{"formula": "MgO (Fm-3m, at 10000 nm, periclase, polished surface)", "source": "lab-measured", "reflectance [%]": 1}
{"formula": "CuFe2S3 (Pnma, at 546 nm, cubanite, R1, minimum of bireflectance, polished section)", "source": "lab-measured", "reflectance [%]": 35.4}
{"formula": "Tl2Cu3FeSe4 (at 580 nm, bukovite, R1, lower of two polarisations)", "source": "lab-measured", "reflectance [%]": 26.5}
{"formula": "SiC ((0001) face, at 589 nm, 298 K)", "source": "lab-measured", "reflectance [%]": 20.3}
{"formula": "Mo (at 2480 nm)", "source": "lab-measured", "reflectance [%]": 97.1}
{"formula": "Mn7SiO12 (I41/acd, at 700 nm, braunite, R1, lower of two polarised values)", "source": "lab-measured", "reflectance [%]": 18.1}
{"formula": "Pb5Sb8S17 (C2/c, at 580 nm, plagionite, R2, higher reflectance of anisotropic section)", "source": "lab-measured", "reflectance [%]": 41}
{"formula": "W (at 500 nm, polished)", "source": "lab-measured", "reflectance [%]": 49}
{"formula": "MoS2 (at 590 nm, molybdenite, in the basal plane)", "source": "lab-measured", "reflectance [%]": 40}
{"formula": "Ag3AuTe2 (at 586 nm, petzite, natural mineral, mean of many grains)", "source": "lab-measured", "reflectance [%]": 38.8}
{"formula": "NaCl (at 50100 nm, reststrahlen peak maximum, 298 K)", "source": "lab-measured", "reflectance [%]": 90}
{"formula": "CuS (P63/mmc, covellite, red light, along c)", "source": "lab-measured", "reflectance [%]": 22}
{"formula": "Pd (at 400 nm, polished surface, 293 K)", "source": "lab-measured", "reflectance [%]": 46}
{"formula": "KCl (at 250 nm, mainly polished surfaces, 298 K)", "source": "lab-measured", "reflectance [%]": 5}
{"formula": "Ag (film, at 582 nm)", "source": "lab-measured", "reflectance [%]": 98.7}
{"formula": "Cu8Bi12S22 (C2/m, at 580 nm, hodrushite, R2, polished section)", "source": "lab-measured", "reflectance [%]": 43.2}